Reported measurements

According to lab measurements, Li2SiO3 (298 K) has a heat capacity of 100.6 J/(mol K). According to lab measurements, SiC (P63mc, α, 298 K) has a heat capacity of 26.56 J/(mol K). In the laboratory, Cu (mean over temperature range, 273 to 373 K) shows a heat capacity of 24.8 J/(mol K). According to lab measurements, ZrO2 (298.15 K) has a heat capacity of 56.191 J/(mol K). According to lab measurements, W (mean over 0-100 C, 273 to 373 K) has a heat capacity of 24.6 J/(mol K). According to lab measurements, AgO (298 K) has a heat capacity of 44 J/(mol K). According to lab measurements, CsPbCl3 (Pm-3m, cubic perovskite, 323 K) has a heat capacity of 129.4 J/(mol K). In the laboratory, MoSi2 (I4/mmm, tetragonal, 298.15 K) shows a heat capacity of 64.9 J/(mol K). In the laboratory, KNO3 (Pnma, orthorhombic, 298 K) shows a heat capacity of 96.36 J/(mol K). In the laboratory, Al (mean over 0 to 100 °C, 273 to 373 K) shows a heat capacity of 24.3 J/(mol K). In the laboratory, NiTi2 (298 K) shows a heat capacity of 74.98 J/(mol K). In the laboratory, Se (amorphous, mean over range, 291 to 311 K) shows a heat capacity of 31.4 J/(mol K). According to lab measurements, Ca2MgSi2O7 (akermanite, 296.1 K) has a heat capacity of 211.1 J/(mol K). According to lab measurements, NbC0.83 (carbon-vacancy disordered state, 298.18 K) has a heat capacity of 33.78 J/(mol K). According to lab measurements, NaOH (298 K) has a heat capacity of 59.5 J/(mol K). According to lab measurements, Rh (film, electrodeposited) has a heat capacity of 25.4 J/(mol K). According to lab measurements, SrF2 (Fm-3m, fluorite, 298 K) has a heat capacity of 69.84 J/(mol K). According to lab measurements, La (mean over range, 273 to 373 K) has a heat capacity of 26.2 J/(mol K). According to lab measurements, KH2AsO4 (304 K) has a heat capacity of 131 J/(mol K). In the laboratory, Lu (P63/mmc, hcp, 298 K) shows a heat capacity of 26.9 J/(mol K). According to lab measurements, K2S4O6 (298 K) has a heat capacity of 230.79 J/(mol K). According to lab measurements, Nb (298.15 K) has a heat capacity of 24.89 J/(mol K). In the laboratory, Fe (given as Cv, 298 K) shows a heat capacity of 25.1 J/(mol K). According to lab measurements, Pb (Fm-3m, fcc, 298 K) has a heat capacity of 26.5 J/(mol K). In the laboratory, NaNO3 (273 K) shows a heat capacity of 88.1 J/(mol K). In the laboratory, NaBr shows a heat capacity of 51.92 J/(mol K). In the laboratory, Ca (298 K) shows a heat capacity of 26.8 J/(mol K). According to lab measurements, Te (A8) has a heat capacity of 25.7 J/(mol K). According to lab measurements, Te (298 K) has a heat capacity of 25.55 J/(mol K). In the laboratory, CaSiO3 (wollastonite, 300 K) shows a heat capacity of 87.6 J/(mol K). According to lab measurements, As (α, 298 K) has a heat capacity of 24.64 J/(mol K). According to lab measurements, Cd (298 K) has a heat capacity of 25.4 J/(mol K).